Experimental results

Measurements on Ce (α, value at 0 K, calorimetric) yield a Debye temperature of 179 K.

Measurements on Hg (solid, from liquid-helium-range heat capacity, calorimetric) yield a Debye temperature of 72 K.

By experiment, one obtains for Nb0.2Re0.2Zr0.2Hf0.2Ti0.2 (bcc, calorimetric) a Debye temperature of 257 K.

Measurements on Li (extrapolated to 0 K, elastic, 0 K) yield a Debye temperature of 336 K.

Measurements on Ba8Cu6Ge40 (clathrate, diffraction) yield a Debye temperature of 258 K.

Measurements on Eu1.85Ce0.15CuO4 (I4/mmm, ceramic, T', Eu site only, not whole lattice; argon annealed 885 C, for Eu) yield a Debye temperature of 179 K.

By experiment, one obtains for Pt (limit T to 0 K, calorimetric) a Debye temperature of 237 K.

Measurements on Zn (hcp, from elastic data, elastic) yield a Debye temperature of 307 K.

By experiment, one obtains for CdF2 a Debye temperature of 328 K.

By experiment, one obtains for YNi5 (polycrystal, calorimetric) a Debye temperature of 450 K.

Measurements on Ni (bulk value, listed beside LEED surface values) yield a Debye temperature of 390 K.

Measurements on (La0.91Sr0.09)2CuO4 (nominal O4, calorimetric) yield a Debye temperature of 360 K.